formula & method & linear thermal expansion coefficient [10⁻⁶/K] \\
\hline
Pb (253 to 373 K) & experiment & 29.2 \\
MgO (ceramic, 93.3% dense, 298 to 1073 K) & experiment & 14 \\
Be3Al2Si6O18 (beryl, along c, 298 to 873 K) & experiment & -0.9 \\
CaFeSi2O6 (hedenbergite, along a, 297 to 1273 K) & experiment & 7.2 \\
Al2O3 (fibre) & experiment & 8.5 \\
Nd0.2Dy0.2Ho0.2Y0.2Er0.2TaO4 (ceramic, 1273 K) & experiment & 10.3 \\
SiO2 (amorphous, fused quartz glass) & experiment & 0.49 \\
TiO2 (P42/mnm, rutile, in the basal plane, 293 K) & experiment & 7 \\
Fe (ferrite (bcc), mean coefficient) & experiment & 14.5 \\
Te (film, polycrystalline film, 313 K) & experiment & 16.75 \\
SiC (polycrystal, chemical vapour composite, beta-SiC seeded with alpha-SiC grains, 298 K) & experiment & 2.3 \\
Mo (monofilament, along fibre) & experiment & 4.9 \\